Task: give the experimental result for CdS (hexagonal, along c, 293 K).
Answer: transverse speed of sound 1.757 km/s

Q: What transverse speed of sound has been measured for Hg2Cl2 (along [110])?
A: 0.347 km/s.

Task: give the experimental result for Fe (α, along [111], 293 K).
Answer: transverse speed of sound 2.97 km/s

Q: What transverse speed of sound has been measured for MnF2 (polarised along [1-10], along [110], 4.2 K)?
A: 1.67 km/s.

Task: give the experimental result for Tm.
Answer: transverse speed of sound 1.77 km/s

Task: give the experimental result for Ag3AsS3 (proustite, quasi-shear, along [010], 293 K).
Answer: transverse speed of sound 1.5 km/s

Q: What transverse speed of sound has been measured for KCl (along [100], 293 K)?
A: 1.78 km/s.

Q: What transverse speed of sound has been measured for CaF2 (along [111], 293 K)?
A: 3.95 km/s.

Task: give the experimental result for Mg0.85Fe0.15SiO3 (orthopyroxene, displacement along [010], along [100]).
Answer: transverse speed of sound 4.847 km/s

Q: What transverse speed of sound has been measured for CaMgSi2O6 (diopside, slowest shear wave, along [110])?
A: 3.94 km/s.

Q: What transverse speed of sound has been measured for InP (zincblende, 300 K)?
A: 3.1 km/s.

Task: give the experimental result for SiC.
Answer: transverse speed of sound 7.3 km/s

Task: give the experimental result for LiIO3 (hexagonal, polarised along [001], along [100], 293 K).
Answer: transverse speed of sound 2.57 km/s

Task: give the experimental result for AlSb (F-43m, zincblende, along [100]).
Answer: transverse speed of sound 3.087 km/s

Task: give the experimental result for Nb0.68Ti0.32 (annealed 16 h at 1300 C, 4.2 K).
Answer: transverse speed of sound 2.11 km/s

Task: give the experimental result for BaMnF4 (orthorhombic, along b, 298 K).
Answer: transverse speed of sound 2.07 km/s